Values from experiment

## Cu (fcc)
Experimental results
Grüneisen parameter: 1.96